formula, source, activation energy of diffusion [kcal/mol]
"Fe (Fm-3m, γ, at 0.1 wt% C, steels with minor impurities, for C, 1023 to 1523 K)", experimental, 31
"Fe (α, for N, 253 to 323 K)", experimental, 18.2